Researchers measured BaZnF4 (d32) and found that its second-harmonic coefficient is 0.13 pm/V.

Researchers measured CdS (at 1313 nm, d31) and found that its second-harmonic coefficient is 8.3 pm/V.

Researchers measured ZnO (P63mc, zincite, d31) and found that its second-harmonic coefficient is 1.7 pm/V.

When BaB2O4 (R3c, β, d21) is measured, the second-harmonic coefficient is -2.3 pm/V.

When LiNbO3 (R3c, d22) is measured, the second-harmonic coefficient is 2.1 pm/V.

Researchers measured LiGaS2 (at 2300 nm, d24) and found that its second-harmonic coefficient is 5.1 pm/V.

When LiNbO3 (at 1064 nm, d22) is measured, the second-harmonic coefficient is 2.46 pm/V.

Researchers measured Ca(IO3)2(H2O)6 (at 1064 nm, d33) and found that its second-harmonic coefficient is 2.1 pm/V.

When AgGaSe2 is measured, the second-harmonic coefficient is 39 pm/V.

When LiNbO3 (at 1064 nm, d31, congruent composition) is measured, the second-harmonic coefficient is -4.8 pm/V.

When KTiOAsO4 (orthorhombic, d33) is measured, the second-harmonic coefficient is 12 pm/V.

When InAs (d14, scaled to GaAs d14 = 90.1 pm/V) is measured, the second-harmonic coefficient is 200 pm/V.

When NH4H2PO4 (-42m, d36, fundamental 1064 nm where available) is measured, the second-harmonic coefficient is 0.53 pm/V.

Researchers measured LiNbO3 (at 1064 nm, d33, absolute value, congruent (Li/Nb = 0.946)) and found that its second-harmonic coefficient is 25.2 pm/V.

Researchers measured KNbO3 (at 1060 nm, orthorhombic, d32, 298 K) and found that its second-harmonic coefficient is -12.8 pm/V.

Researchers measured KNbO3 (at 1064 nm, orthorhombic, d31) and found that its second-harmonic coefficient is 10.8 pm/V.

Researchers measured KB5O8(H2O)4 (orthorhombic, d32, at 0.5 um) and found that its second-harmonic coefficient is 0.003 pm/V.

Researchers measured ZnTe (at 1058 nm, cubic, d36) and found that its second-harmonic coefficient is 89.6 pm/V.

Researchers measured K2S2O6 (at 694.3 nm, trigonal, d11) and found that its second-harmonic coefficient is 0.083 pm/V.

Researchers measured CdSe (hexagonal, d31) and found that its second-harmonic coefficient is 18 pm/V.

Researchers measured ZnS (P63mc, at 852 nm, α, d33) and found that its second-harmonic coefficient is 17 pm/V.

Researchers measured Ba2NaNb5O15 (at 1064.2 nm, d15, point group mm2) and found that its second-harmonic coefficient is -12.8 pm/V.

When Nd0.3Gd1.7(MoO4)3 (at 1060 nm, d32) is measured, the second-harmonic coefficient is 2.5 pm/V.

Researchers measured ZnGeP2 and found that its second-harmonic coefficient is 75 pm/V.